Reported measurements

Researchers measured TiO2 (film, direct-transition Tauc fit, e-beam evaporated at 250 C, 50-450 nm thick, approximate, Tauc plot) and found that its optical gap is 3.2 eV.